In the laboratory, EuNi9In2 (P4/mbm, YNi9In2 type) shows a unit cell of a = 8.246 Å, c = 4.84 Å.